- CuSbS2 (optical absorption, 300 K): smallest direct gap (experimental) 1.6 eV
- Si (Fd-3m, diamond, 300 K): smallest direct gap (experimental) 3.4 eV
- Si (first direct transition): smallest direct gap (experimental) 3.4 eV
- PbTe (Fm-3m, rocksalt, 300 K): smallest direct gap (experimental) 0.32 eV
- Si (Fd-3m, diamond, at zone centre, 0 K): smallest direct gap (experimental) 3.35 eV
- GaP (Γ-valley transition): smallest direct gap (experimental) 2.9 eV
- GaSe (E0 reflection peak at zone centre, same for both polarizations, reflection peak, 298 K): smallest direct gap (experimental) 2.0 eV
- GaP (at Gamma point, 0 K): smallest direct gap (experimental) 2.9 eV
- Ge0.87Si0.11Sn0.023 (film, E0 gap, active layer of diode on Ge, external quantum efficiency): smallest direct gap (experimental) 0.97 eV
- GaP (F-43m, zincblende, at zone centre, 0 K): smallest direct gap (experimental) 2.8 eV
- LiTaO3 (298 K): smallest direct gap (experimental) 4.9 eV
- Si (at Γ, 298 K): smallest direct gap (experimental) 3.4 eV